Reported measurements

Nb0.985Re0.015 (provisional smoothed values, annealed, 1000 K) | experimental | linear thermal expansion coefficient 8.3 10⁻⁶/K
ZrN (cubic) | experimental | linear thermal expansion coefficient 6.97 10⁻⁶/K
AgInSe2 (I-42d, powder, chalcopyrite, average over axes, 301 K) | experimental | linear thermal expansion coefficient -0.5 10⁻⁶/K
Ba0.5Sr0.5Co0.8Fe0.2O3 (ceramic, perovskite, oxygen-deficient (O3-δ), includes expansion from oxygen loss, 673 to 1173 K) | experimental | linear thermal expansion coefficient 23.2 10⁻⁶/K
Cr2N (293 to 1373 K) | experimental | linear thermal expansion coefficient 9.41 10⁻⁶/K
Sc (average over directions, 298 K) | experimental | linear thermal expansion coefficient 10.26 10⁻⁶/K
Mg | experimental | linear thermal expansion coefficient 26.95 10⁻⁶/K
Al2O3 (sapphire, higher of two directional values) | experimental | linear thermal expansion coefficient 8.3 10⁻⁶/K
Th (α, 298 K) | experimental | linear thermal expansion coefficient 11.2 10⁻⁶/K
Al (99% pure) | experimental | linear thermal expansion coefficient 24 10⁻⁶/K
La4Ni3O10 (Ruddlesden-Popper, 298 to 1173 K) | experimental | linear thermal expansion coefficient 13.2 10⁻⁶/K
Ti (1100 K) | experimental | linear thermal expansion coefficient 11.7 10⁻⁶/K
ZrScW2PO12 (orthorhombic, along c, 303 to 873 K) | experimental | linear thermal expansion coefficient -2.82 10⁻⁶/K
ThC (298 K) | experimental | linear thermal expansion coefficient 6.53 10⁻⁶/K
Ga2O3 (β, along a, 300 K) | experimental | linear thermal expansion coefficient 1.4 10⁻⁶/K
GaAs (mean coefficient) | experimental | linear thermal expansion coefficient 6.4 10⁻⁶/K
Zn (polycrystal, hot-rolled, across grain, 298 K) | experimental | linear thermal expansion coefficient 23 10⁻⁶/K
TiC (cubic fcc, 298 to 573 K) | experimental | linear thermal expansion coefficient 7.6 10⁻⁶/K
Ta (Im-3m, bcc) | experimental | linear thermal expansion coefficient 6.6 10⁻⁶/K
Pu0.9Al0.1 (δ, fcc, Pu-1.25 wt% Al alloy, 373 to 773 K) | experimental | linear thermal expansion coefficient 14 10⁻⁶/K
Ni (commercial purity, typical) | experimental | linear thermal expansion coefficient 11.9 10⁻⁶/K
ZrBe13 (polycrystal, 300 to 1255 K) | experimental | linear thermal expansion coefficient 15.5 10⁻⁶/K
Na3Zr2Si2PO12 (ceramic, NaSICON, 298 to 1073 K) | experimental | linear thermal expansion coefficient 7.45 10⁻⁶/K
Ir (powder, 825 K) | experimental | linear thermal expansion coefficient 7.76 10⁻⁶/K